Reported measurements

composition, source, thermal conductivity [W/(m K)]
"Ni (commercial purity, 99.5% Ni, 373 K)", experimental, 83
"Re (hcp, 293 K)", experimental, 54
"Yb0.35Co4Sb12 (polycrystal, skutterudite, n-type, nanostructured, ball-milled and hot-pressed, 200-500 nm grains, 298 K)", experimental, 2.7
"GaP (F-43m, 300 K)", experimental, 100
BeO (473 K), experimental, 165
Ni (333.15 K), experimental, 88
"Ho (in the basal plane, 300 K)", experimental, 14
Al (478 K), experimental, 249
"ZrO2 (ceramic, sintered, bulk density 5.4 g/cm3, 373 K)", experimental, 1.9
Nb (300 K), experimental, 54
Ta, experimental, 61
"SiC (ceramic, hot-pressed with about 2% alumina, 298 K)", experimental, 80
"Hg (solid, pure, solid, 173 K)", experimental, 29
"Zn0.98Ga0.02O (ball-milled sample, 1273 K)", experimental, 5
"AgCl (cubic, 300 K)", experimental, 1.2
"Al2O3 (ceramic, hot-pressed, 99.9% dense, 298 K)", experimental, 30